LiNbO3 | lab-measured | piezoelectric coefficient e15 3.67 C/m²
LiNbO3 | lab-measured | piezoelectric coefficient e15 3.65 C/m²
(Pb0.85Nd0.10)(Ti0.99Mn0.01)O3 (ceramic, poled, derived from measured d and compliances, 298 K) | lab-measured | piezoelectric coefficient e15 4.85 C/m²
(PbMg0.3333Nb0.6667O3)0.67(PbTiO3)0.33 (poled, small signal) | lab-measured | piezoelectric coefficient e15 10.08 C/m²
AlN (P63mc, wurtzite) | lab-measured | piezoelectric coefficient e15 -0.32 C/m²
AlN (P63mc, film, wurtzite, epitaxial, dc magnetron sputtered on (0001) Al2O3) | lab-measured | piezoelectric coefficient e15 -0.48 C/m²
LiTaO3 | lab-measured | piezoelectric coefficient e15 2.609 C/m²
LiTaO3 (trigonal) | lab-measured | piezoelectric coefficient e15 2.6 C/m²